Measured properties

compound & method & work function [eV] \\
\hline
Pr0.12La0.88B6 (effective thermionic work function, activated at 1923 K, bulk composition, 1873 K) & experiment & 2.89 \\
Sb (R-3m, A7) & experiment & 4.56 \\
Mo (bcc) & experiment & 4.6 \\
Sn ((100) face) & experiment & 4.4 \\
B (flagged relatively uncertain) & experiment & 4.45 \\
WC (Richardson constant 2.7 A/cm2K2) & experiment & 3.6 \\
Pb (Fm-3m, fcc) & experiment & 3.83 \\
W ((110) face, true work function at 2300 K, 2300 K) & experiment & 5.22 \\
U (P42/mnm, β) & experiment & 3.58 \\
Zn (average of reported values) & experiment & 4.29 \\
Nd & experiment & 3.2 \\
C (graphene) & experiment & 4.4 \\
Nb & experiment & 4.37 \\
W ((211) face, clean substrate before CO adsorption) & experiment & 5.05 \\
Ag (outgassed surface, 873 K) & experiment & 4.56 \\
Rb (Im-3m, bcc, 298 K) & experiment & 2.261 \\
Cd (average of reported values) & experiment & 4.1 \\
Pt & experiment & 5.13 \\
La2O3 (effective thermionic work function at T, 1900 K) & experiment & 3.25 \\
Cr (approximate) & experiment & 4.45 \\
W ((112) face) & experiment & 4.9 \\
SrSe (effective work function, 1043 to 1373 K) & experiment & 2.57 \\
Pb (film, evaporated in ultra-high vacuum) & experiment & 4.25 \\
Ni (clean surface in vacuum) & experiment & 5.15 \\